Laboratory data

Au (self-diffusion activation energy minus vacancy formation energy) was studied experimentally, and its vacancy migration energy equals 0.83 eV.
As measured, LiFePO4 (Si-doped, approximate, for Li, along b) is found to have a vacancy migration energy of 0.7 eV.
Si (twice the activation enthalpy under proton irradiation, assigned to single vacancy, high temperature) was studied experimentally, and its vacancy migration energy equals 1.8 eV.
As measured, Fe (Fm-3m, fcc, diffusion activation energy minus positron vacancy formation energy) is found to have a vacancy migration energy of 1.3 eV.